Reported measurements

## Sb (gray)
Experimental results
heat of fusion: 19 kJ/mol

## Al2O3 (ceramic)
Experimental results
heat of fusion: 110 kJ/mol